Laboratory data

composition	pressure slope of the gap (lab-measured) [meV/GPa]
In0.53Ga0.47As (linear coefficient of quadratic fit, band-edge luminescence peak, photoluminescence under hydrostatic pressure, 300 K)	110
SiC (F-43m, 3C, from re-analysis of measured pressure data)	-3.4
CrVO4 (phase II, optical absorption)	1.9
CdGeP2 (I-42d, absorption, 300 K)	97
Si (indirect)	-14.1
Ga0.5In0.5As	109.5
GaSb (F-43m, zincblende, 300 K)	140
InP (1.3e+19 carriers per cm³, direct gap, n-type, linear coefficient of quadratic fit, photoluminescence, 298 K)	87.1
Cd0.3Mn0.7Te (direct gap, linear coefficient)	46
CdSnP2 (I-42d, absorption, 300 K)	73
BaWO4 (I41/a, scheelite, direct gap)	8.9
Se	-200
ZnSe (linear coefficient)	71.7
InSb	157
ZnSe0.5Te0.5	76
CsBr (Pm-3m, CsCl structure, from shift of lowest exciton absorption peak, up to 3 kbar, UV absorption under pressure)	150
NaI (Fm-3m, NaCl structure, from exciton energy shift)	143
NdVO4 (I41/amd, zircon, direct gap, up to 4.7 GPa, optical absorption, 298 K)	11.2
PbTe	-90
ZnTe	83
C60 (fullerene, initial zero-pressure slope, high-energy absorption threshold, optical absorption edge)	-150
Ge (intrinsic, from resistance change under stress, piezoresistance, 298 K)	50
GaAs	129